Laboratory data

When ZnO (preannealed in Zn vapour, for Zn) is measured, the diffusion prefactor D0 is 0.4 cm²/s.
When Al (polycrystal, for Na, 719 to 863 K) is measured, the diffusion prefactor D0 is 0.00067 cm²/s.
When Ni (for Sb, 1203 to 1674 K) is measured, the diffusion prefactor D0 is 3.8 cm²/s.
Researchers measured Ti (beta, second of two exponential terms, for Fe, 1193 to 1923 K) and found that its diffusion prefactor D0 is 2.7 cm²/s.